Reported measurements

Experiment gives Dy (P63/mmc, A3 (hcp)) a work function of 3.09 eV.
Experiment gives Ag (fcc) a work function of 4.73 eV.
Experiments find that W ((332) face, 78 K) has a work function of 4.41 eV.
Experiments find that Mo ((111) face, bcc) has a work function of 4.55 eV.
Experiment gives Bi (relatively uncertain value) a work function of 4.22 eV.
Experiment gives CdTe (p-type) a work function of 5.5 eV.
Experiments find that SnS2 (slight surface contamination, 300 K) has a work function of 4.81 eV.
Experiment gives Re (value at 0 K) a work function of 5.1 eV.
Experiment gives Cu ((001) face) a work function of 4.6 eV.
Experiment gives GaAs a work function of 4.67 eV.
Experiment gives Dy a work function of 3.1 eV.
Experiments find that TiC has a work function of 3.35 eV.
Experiment gives BaO (effective thermionic work function at T, 1050 K) a work function of 1.66 eV.
Experiment gives Zr a work function of 3.9 eV.
Experiment gives Al (approximate literature value) a work function of 4.2 eV.
Experiments find that Ni2Si (polycrystal) has a work function of 4.79 eV.
Experiment gives Sr (polycrystal, less well substantiated) a work function of 2.59 eV.
Experiment gives Al ((111) face, clean surface) a work function of 4.25 eV.
Experiments find that W (cold field-emission tip) has a work function of 4.3 eV.
Experiments find that Al (typical value, very clean surface) has a work function of 4.3 eV.
Experiments find that Y (P63/mmc, polycrystal, hcp) has a work function of 3.1 eV.
Experiment gives TiC (1400 K) a work function of 3.74 eV.
Experiments find that GaAs has a work function of 4.32 eV.
Experiments find that Rh (Fm-3m, fcc, 298 K) has a work function of 4.98 eV.